According to lab measurements, Pt0.826Rh0.174 (10 wt% Rh, 1173 K) has a shear modulus of 63.4 GPa.

According to lab measurements, MnO (isotropic average, 400 K) has a shear modulus of 66.7 GPa.

According to lab measurements, Pd64Fe16P20 (amorphous, 298 K) has a shear modulus of 33.1 GPa.

In the laboratory, Ho (polycrystal, 298 K) shows a shear modulus of 26 GPa.